Laboratory data

Researchers measured SrTiO3 (Pm-3m, cubic perovskite, 298 K) and found that its volume thermal expansion coefficient is 30 10⁻⁶/K.